Measured properties

In the laboratory, RbO2 (CaC2 structure) shows a melting point of 685 K. According to lab measurements, MgTi2O5 (anosovite) has a melting point of 1930 K. According to lab measurements, V has a melting point of 2190 K. According to lab measurements, Cu3AsS4 has a melting point of 931 K. In the laboratory, Ga shows a melting point of 301 K. According to lab measurements, Y2O3 (cubic) has a melting point of 2650 K. According to lab measurements, GaS has a melting point of 1233 K. In the laboratory, W2B5 (P63/mmc) shows a melting point of 2638 K. According to lab measurements, Cu2HgSnSe4 has a melting point of 983 K. In the laboratory, NiZr (Cmcm, B33 (CrB type)) shows a melting point of 1533 K. According to lab measurements, FePt has a melting point of 1853 K. According to lab measurements, Co (β) has a melting point of 1768 K. In the laboratory, UO2 (cubic) shows a melting point of 3153 K. In the laboratory, Tl5Te3 shows a melting point of 723 K. According to lab measurements, Cd (A3) has a melting point of 594 K. In the laboratory, LiIO3 (tetragonal) shows a melting point of 723 K. In the laboratory, LaI3 shows a melting point of 1047 K. According to lab measurements, Na2(OH)(NO2) has a melting point of 538 K. According to lab measurements, Cu (ITS-90 freezing point) has a melting point of 1357.8 K. In the laboratory, Zn (99.9+% pure) shows a melting point of 693 K. In the laboratory, MgAl2O4 shows a melting point of 2409 K. According to lab measurements, SO3 has a melting point of 306 K. In the laboratory, Ru (hcp) shows a melting point of 2607 K. According to lab measurements, ThCl4 (β) has a melting point of 1042 K. In the laboratory, Mg2Ni shows a melting point of 1043 K. According to lab measurements, GeSb2Te4 (reported as congruent) has a melting point of 888 K. In the laboratory, Sb (approximate) shows a melting point of 905 K. In the laboratory, Sm2(WO4)3 (C2/c, monoclinic) shows a melting point of 1428 K. According to lab measurements, PbCl2 has a melting point of 774 K. In the laboratory, YbCl2 shows a melting point of 994.15 K. According to lab measurements, CoCrFeNi (fcc, as-cast) has a melting point of 1690 K. According to lab measurements, WCl5 (monoclinic) has a melting point of 521 K.